Values from experiment

composition	defect level below the conduction band (experimental) [eV]
Ge (substitutional Cu, third acceptor level, 2-/3-, for Cu)	0.26